Experimental results

Experiment gives CuNd3GeS7 (hexagonal) a unit cell of a = 10.1 Å. Experiment gives NaHoSe2 (R-3m, α-NaFeO2 type, hexagonal axes) a unit cell of a = 4.107 Å, c = 20.83 Å.